FeTi is a metal, with no band gap.

Ti2S has no band gap: it is a metal.

AgTh2 has a band gap of 0 eV. It is a metal.

Ir2Th is metallic, so its band gap is 0 eV.